Values from experiment

By experiment, one obtains for Pu (4f5/2 main line, for Pu) a core-level binding energy of 435.1 eV.
Measurements on Zn0.98Mn0.02O (P63mc, polycrystal, wurtzite, 2p3/2, Mn4+ component, for Mn) yield a core-level binding energy of 645 eV.
By experiment, one obtains for Pr (3d5/2, for Pr) a core-level binding energy of 928.8 eV.
By experiment, one obtains for Sb (4d, unsplit, for Sb) a core-level binding energy of 32 eV.
By experiment, one obtains for V (2p1/2, for V) a core-level binding energy of 519.8 eV.
Measurements on TiO2 (P42/mnm, rutile, 2p3/2, natural V-bearing rutile, untreated, for Ti) yield a core-level binding energy of 458.5 eV.
Measurements on Bi (4f5/2, for Bi) yield a core-level binding energy of 162.3 eV.
By experiment, one obtains for Fe3O4 (Fe 2p3/2, component in corrosion layer on steel, for Fe) a core-level binding energy of 710.8 eV.
By experiment, one obtains for Na2SO4 (1s, for Na) a core-level binding energy of 1071.2 eV.
Measurements on CuO (film, tenorite, 2p3/2, mixed CuO/Cu2O layer on TiO2 nanorods, fitted peak, for Cu) yield a core-level binding energy of 933.5 eV.
Measurements on Al2Si2O5(OH)4 (powder, kaolinite, Si 2p, unresolved doublet, charge-corrected to background carbon C 1s, for Si) yield a core-level binding energy of 102.7 eV.
By experiment, one obtains for PbSe (4f7/2, for Pb) a core-level binding energy of 137.6 eV.
By experiment, one obtains for LaSb (3d5/2 main peak, for La) a core-level binding energy of 834 eV.
Measurements on KCa2Nb3O10 (powder, 1s, lattice oxygen, C 1s reference at 285 eV, for O) yield a core-level binding energy of 529.4 eV.
By experiment, one obtains for Cu1.75S (film, orthorhombic anilite, 2p1/2, for Cu) a core-level binding energy of 952.1 eV.
Measurements on Zr (2p3/2, for Zr) yield a core-level binding energy of 2222.3 eV.
By experiment, one obtains for Fe2O3 (maghemite, Fe 2p1/2, nanocrystalline porous pellet, for Fe) a core-level binding energy of 724.3 eV.
By experiment, one obtains for DyFeO3 (powder, orthorhombic perovskite, 2p3/2, for Fe) a core-level binding energy of 709.9 eV.
By experiment, one obtains for Mg (2s, for Mg) a core-level binding energy of 88.6 eV.
Measurements on Fe3O4 (O 1s, average of database entries, for O) yield a core-level binding energy of 529.7 eV.
By experiment, one obtains for Ba (3d5/2, for Ba) a core-level binding energy of 779.1 eV.
By experiment, one obtains for Pr (3d5/2, for Pr) a core-level binding energy of 931.89 eV.
Measurements on In2Se (In photoelectron line, for In) yield a core-level binding energy of 444.9 eV.
Measurements on Dy2O3 (5p, for Dy) yield a core-level binding energy of 26 eV.